Sr9.402Na0.209(PO4)6B0.996O2 (trigonal, calculated from X-ray cell) by measurement -> density 4.006 g/cm³
ZnAl2O4 (Fd-3m, spinel) by measurement -> density 4.58 g/cm³
Fe9(PO4)4(OH)12 (Pbcm, laubmannite) by measurement -> density 3.33 g/cm³
PbCuAsS3 (seligmannite, specific gravity of analysed natural crystal, minor Sb, Zn, Ag, Fe) by measurement -> density 5.44 g/cm³
MgCO3(H2O)3 (P21/c, nesquehonite, calculated from X-ray cell) by measurement -> density 1.856 g/cm³
NiSO4(H2O)7 (orthorhombic, 298 K) by measurement -> density 1.948 g/cm³
Ca4MgAl5Si6O21(OH)7 (pumpellyite) by measurement -> density 3.19 g/cm³
NiO (bunsenite) by measurement -> density 6.89 g/cm³